## SiC (polycrystal, 298 K)
Measured results
bulk modulus: 210 GPa

## GeO2 (quartz)
Measured results
bulk modulus: 30.5 GPa

## AgBr (isothermal)
Measured results
bulk modulus: 37.8 GPa

## Be (298 K)
Measured results
bulk modulus: 114.74 GPa

## Cu2O (Pn-3m, cuprite, 298 K)
Measured results
bulk modulus: 131 GPa

## Al2SiO5 (Pnma, sillimanite, with K' = 5.0)
Measured results
bulk modulus: 164 GPa

## Ni (measurement temperature between 1 and 300 K)
Measured results
bulk modulus: 186 GPa

## MnF2 (P42/mnm, rutile, adiabatic, Hill average of single-crystal constants, 293 K)
Measured results
bulk modulus: 89.44 GPa

## NaAlSi2O6 (jadeite, adiabatic)
Measured results
bulk modulus: 126 GPa

## In (isothermal, 298 K)
Measured results
bulk modulus: 41.1 GPa

## CsH (6-coordinate)
Measured results
bulk modulus: 8 GPa

## HgTe (F-43m, zincblende)
Measured results
bulk modulus: 44 GPa

## ZnS (β)
Measured results
bulk modulus: 76.6 GPa

## Mo (Im-3m, bcc, 298 K)
Measured results
bulk modulus: 262.6 GPa

## Na2Al2Si3O10(H2O)2 (natrolite)
Measured results
bulk modulus: 46.6 GPa

## Al2O3 (adiabatic, isotropic average from single-crystal moduli, 1800 K)
Measured results
bulk modulus: 221.8 GPa

## Dy
Measured results
bulk modulus: 40.3 GPa

## Pb0.2832Tl0.7168 (200 K)
Measured results
bulk modulus: 39.4 GPa

## MgO (adiabatic, from single-crystal elastic constants, 360 K)
Measured results
bulk modulus: 154.1 GPa

## MgCuZn
Measured results
bulk modulus: 58 GPa

## Al (fcc)
Measured results
bulk modulus: 76 GPa

## Th (from single-crystal elastic constants, 240 K)
Measured results
bulk modulus: 57.7 GPa

## GaAs (from single-crystal elastic constants, 298 K)
Measured results
bulk modulus: 75.5 GPa

## CsI (Pm-3m, CsCl type, mean cation polyhedral modulus, equals crystal's by symmetry)
Measured results
bulk modulus: 12.9 GPa